[measured] SiO2 (amorphous, glass, at 9.4 GHz, 1473 K): static permittivity = 3.93
[measured] BeO (ceramic, at MHz frequency, ceramic of density 2.80): static permittivity = 6.5
[measured] LiGaO2 (mm2, constant strain, along c): static permittivity = 8.5
[measured] BaTiO3 (tetragonal 4mm, constant stress (unclamped), along c): static permittivity = 168